Experimental results

In the laboratory, Mn5(PO4)2(PO3OH)2(H2O)4 (hureaulite) shows a density of 3.19 g/cm³.
In the laboratory, Au (293 K) shows a density of 19.3 g/cm³.
In the laboratory, PrB4 shows a density of 5.66 g/cm³.
In the laboratory, S (orthorhombic) shows a density of 2.05 g/cm³.
In the laboratory, ZrSiO4 (I41/amd, zircon, natural, 100 ppm U) shows a density of 4.64 g/cm³.
According to lab measurements, Sn2SbS2I3 (orthorhombic, calculated from X-ray cell) has a density of 5.44 g/cm³.
In the laboratory, Mg3Al2(SiO4)3 (pyrope) shows a density of 3.5 g/cm³.
In the laboratory, CaFeSi2O6 (hedenbergite) shows a density of 3.62 g/cm³.
According to lab measurements, CuPb13Sb7S24 (menaghinite) has a density of 6.36 g/cm³.
In the laboratory, KF (Fm-3m, NaCl type, 293 K) shows a density of 2.481 g/cm³.
In the laboratory, Si3N4 (whisker) shows a density of 3.19 g/cm³.
According to lab measurements, Ti3O5 (298 K) has a density of 4.21 g/cm³.
In the laboratory, FeOOH (goethite (α)) shows a density of 4.3 g/cm³.
According to lab measurements, CaSO4 (anhydrite, 298 K) has a density of 2.963 g/cm³.
In the laboratory, Na2U2O7 (clarkeite) shows a density of 6.39 g/cm³.
In the laboratory, CaAl3(PO4)(SO4)(OH)6 (R-3m, woodhouseite, X-ray density from cell) shows a density of 3.001 g/cm³.